Hg3TaF6
Band gap: 0 eV

Y2Ta2O5N2
Band gap: 2.2 eV